Laboratory data

Experiment gives FeS2 (pyrite, 298 K) an elastic constant C11 of 367 GPa.
Experiment gives PbTe (cubic, 303.2 K) an elastic constant C11 of 108 GPa.
Experiment gives RbCl (Fm-3m, NaCl structure, adiabatic, 4.2 K) an elastic constant C11 of 43 GPa.
Experiment gives KCl (cubic) an elastic constant C11 of 40 GPa.
Experiment gives Be3Al2Si6O18 (P6/mcc, beryl, sea-green natural crystal, 298 K) an elastic constant C11 of 297 GPa.
Experiments find that MgO (Fm-3m, NaCl type, 298 K) has an elastic constant C11 of 297 GPa.
Experiments find that CdTe (cubic, 298 K) has an elastic constant C11 of 54 GPa.
Experiments find that Ni (fcc) has an elastic constant C11 of 246 GPa.
Experiments find that CdGeAs2 (I-42d, chalcopyrite, 290 K) has an elastic constant C11 of 94 GPa.
Experiments find that Ni (adiabatic, 298 K) has an elastic constant C11 of 251 GPa.
Experiments find that CsBr (adiabatic, 300 K) has an elastic constant C11 of 31 GPa.
Experiments find that RbBr (fcc, adiabatic, 300 K) has an elastic constant C11 of 32 GPa.